Experiment gives Pd0.7Ag0.3 (3d3/2, for Ag) a core-level binding energy of 373.1 eV.
Experiment gives AlN (film, Al 2p, as-deposited sputtered film containing some metallic Al, for Al) a core-level binding energy of 75.4 eV.
Experiment gives IrO2 (4f7/2, for Ir) a core-level binding energy of 62 eV.
Experiment gives Rb (2p3/2, for Rb) a core-level binding energy of 1805 eV.
Experiment gives Cs7O (4d3/2, for Cs) a core-level binding energy of 79.8 eV.
Experiments find that SiC (F-43m, (111) face, 3C, Si 2p, relative to valence band maximum, not Fermi level, for Si) has a core-level binding energy of 99.3 eV.
Experiments find that Cu (3s, for Cu) has a core-level binding energy of 122 eV.
Experiments find that Mn3B4 (powder, Mn 2p3/2, C 1s reference at 284 eV, for Mn) has a core-level binding energy of 641.6 eV.